Experiment gives Sb a Poisson's ratio of 0.25. Experiments find that Be (polycrystal, grade O-30H, contains minor BeO) has a Poisson's ratio of 0.08.